Experimental results

CaAl2Si4O12(H2O)4 (at 589 nm, leonhardite, least principal value) | experimental | refractive index 1.505